Experimental results

composition	unit cell (lab-measured)
FeCO3 (R-3c, siderite)	a = 4.69 Å, c = 15.39 Å
Co (hcp, bulk)	a = 2.51 Å
Sr2Y8(SiO4)6O2 (P63/m, apatite)	a = 9.38 Å, c = 6.86 Å
KMg3AlSi3O10(OH)2 (phlogopite, natural mineral, F partly replaces OH)	a = 5.33 Å, b = 9.23 Å, c = 20.52 Å